Experimental results

- Ca3Al2(SiO4)3 (grossular, mean over octahedral Al site, for Al-O): bond length (experimental) 1.927 Å
- Cs2W6Cl8Br6 (bridging Cl, for W-Cl): bond length (experimental) 2.49 Å
- BaAl2Si2O8 (celsian, mean of four bonds, tetrahedral Al site 0z00, for Al-O): bond length (experimental) 1.719 Å
- NaWO3 (Pm-3m, perovskite, for W-O): bond length (experimental) 1.93 Å
- Tc (hexagonal, for Tc-Tc): bond length (experimental) 2.74 Å
- NaMnF3 (for Mn-F): bond length (experimental) 2.114 Å
- MnO (for Mn-O): bond length (experimental) 2.22 Å
- Cs3(AuBr4)2Br3 (P21/c, in linear Br3 anion, shorter of two, for Br-Br): bond length (experimental) 2.54 Å
- Ni2P2O7 (C2/m, β, thortveitite type, mean over six-coordinated metal site, for Ni-O, 853 K): bond length (experimental) 2.12 Å
- As (R-3m, A7 (rhombohedral), for As-As, 295.6 K): bond length (experimental) 2.504 Å
- LaGdCuO4 (in-plane Cu-O distance in CuO2 sheet, for Cu-O, in the basal plane): bond length (experimental) 1.936 Å
- ErBr3 (for Er-Br): bond length (experimental) 2.816 Å